Reported measurements

| formula | melting point [°C], measured |
|---|---|
| CsCl (α) | 636 |
| Ag0.597Pd0.403 | 1290 |
| Bi (rhomboedrisch) | 271 |
| Be(BH4)2 | 123 |
| Sn | 235 |
| Sr (bcc) | 777 |
| BaO (NaCl type) | 1970 |
| Pt0.899Ir0.101 | 1800 |
| Ca(NO3)2(H2O)4 (incongruent) | 43 |
| RuTa (P4/mmm, L1_0) | 2080 |
| IrF5 | 104 |
| CaZrO3 (approximate) | 2350 |
| Ni | 1460 |
| Al | 663 |
| OsO4 (yellow) | 41 |
| Na2W4O13 (incongruent) | 784 |
| Ba2ClN | 965 |
| Li2ZrO3 | 1620 |
| S | 115 |
| Li3Na3(AlF6)2 | 710 |
| MgAl2O4 (spinel, congruent, approximate) | 2100 |
| Pu | 639 |
| GaP | 1470 |
| Mg2Ge (cubic) | 1120 |
| AgInSe2 (I-42d, chalcopyrite) | 775 |
| CsH | 528 |
| KClO3 (monoclinic) | 356 |
| CSSe | -75 |
| Na2(BH4)(NH2) (onset of melting) | 220 |
| La | 915 |
| LaAg3 (congruent) | 955 |
| ZrN (Fm-3m, NaCl type) | 2980 |